Reported measurements

HfO2 (film, approximate, ALD film on Si) by measurement -> static permittivity 20
KMnF3 (85 K) by measurement -> static permittivity 8.7
Nb2O5 (along c) by measurement -> static permittivity 35
PbTiO3 (film, sputtered 2.1 um film, unbiased) by measurement -> static permittivity 200